{"formula": "AlBr3 (monoclinic, 298 K)", "source": "experimental", "formation enthalpy [kJ/mol]": -527.2}
{"formula": "MnCO3 (hexagonal, 298 K)", "source": "experimental", "formation enthalpy [kJ/mol]": -881.6}
{"formula": "TiO2 (rutile, 298 K)", "source": "experimental", "formation enthalpy [kJ/mol]": -944}
{"formula": "H2.00MoO3 (298 K)", "source": "experimental", "formation enthalpy [kJ/mol]": -813.5}